Reported measurements

According to lab measurements, PrBi (Fm-3m, NaCl type, to distorted CsCl type) has a transition pressure of 14 GPa.
In the laboratory, NiCoCr (fcc, to hcp, methanol-ethanol medium) shows a transition pressure of 45 GPa.
According to lab measurements, BaH2 (Pnma, cotunnite, to Ni2In structure) has a transition pressure of 2.5 GPa.
According to lab measurements, Ti (γ, oC4, to δ-Ti, oP4, 298 K) has a transition pressure of 145 GPa.
In the laboratory, Ce (Fm-3m, γ (fcc), to α-Ce (fcc), 298 K) shows a transition pressure of 0.7 GPa.
According to lab measurements, N2 (solid, to amorphous semiconducting nonmolecular nitrogen, on compression, kinetically hindered, 80 K) has a transition pressure of 190 GPa.
In the laboratory, CaSi2O5 (P-1, triclinic titanite-related, to monoclinic A2/a titanite structure, approximate) shows a transition pressure of 0.2 GPa.
According to lab measurements, Fe2SiO4 (olivine, to spinel (gamma) structure, approximate value, 1273 K) has a transition pressure of 5 GPa.
In the laboratory, Cd0.4Mn0.6Te (F-43m, zincblende, to rock-salt (B1) structure) shows a transition pressure of 2.5 GPa.
According to lab measurements, ZnS (Fm-3m, NaCl, to distorted NaCl structure, on pressure increase, 298 K) has a transition pressure of 69 GPa.
In the laboratory, FeCO3 (R-3c, siderite (rhombohedral, high-spin), to low-spin state, iso-symmetric spin transition with volume collapse, approximate, 298 K) shows a transition pressure of 42 GPa.
In the laboratory, Nd (hR24-Pr type, to hP3-Nd type, 298 K) shows a transition pressure of 35 GPa.
In the laboratory, Fe (bcc, to hcp; mean of onset pressures on loading and unloading, 298 K) shows a transition pressure of 13.5 GPa.
According to lab measurements, Pm (cF4 (Cu type), to hR8 (Pr type), structure uncertain, 298 K) has a transition pressure of 18 GPa.
According to lab measurements, Se (rhombohedral, to metallic state, after gradual change to trigonal) has a transition pressure of 16 GPa.
In the laboratory, N2 (ε, to zeta phase) shows a transition pressure of 62 GPa.
According to lab measurements, NaClO4 (II, to III, 293 K) has a transition pressure of 2.85 GPa.
In the laboratory, NaClO4 (I, to II, 323 K) shows a transition pressure of 2.19 GPa.
According to lab measurements, Ho (P63/mmc, hP2-Mg type, to hR9-Sm type, 298 K) has a transition pressure of 7 GPa.
According to lab measurements, BN (rhombohedral, to zincblende, onset on uploading, completed above 20 GPa) has a transition pressure of 8 GPa.
In the laboratory, ZrW2O8 (P213, α, to orthorhombic γ phase) shows a transition pressure of 0.21 GPa.
In the laboratory, NH4NO3 (I, to phase II, 459.8 K) shows a transition pressure of 0.8826 GPa.
According to lab measurements, C (graphite, to diamond, under shock) has a transition pressure of 23 GPa.
According to lab measurements, NaCl (Fm-3m, B1, to B2 (CsCl type)) has a transition pressure of 29.3 GPa.
According to lab measurements, NiI2 (insulator to metal (Mott) transition, electronic) has a transition pressure of 19 GPa.
In the laboratory, Sr (Sr-IV, to Ba-IV type structure, 298 K) shows a transition pressure of 46 GPa.
According to lab measurements, NiTiO3 (argon pressure medium) has a transition pressure of 31.4 GPa.
In the laboratory, SiO2 (quartz, to coesite, nominal pressure on decompression, salt cell, 1073 K) shows a transition pressure of 2.86 GPa.
According to lab measurements, ZnO (P63mc, wurtzite, to rock-salt structure, approximate, 298 K) has a transition pressure of 9 GPa.
According to lab measurements, SrS (Fm-3m, B1, to B2 (CsCl) structure) has a transition pressure of 18 GPa.
In the laboratory, MnO (antiferromagnetic insulator, B1-derived, to paramagnetic insulator with B8 (NiAs) structure, 298 K) shows a transition pressure of 90 GPa.
In the laboratory, YbO (isostructural (isomorphic) transition) shows a transition pressure of 8 GPa.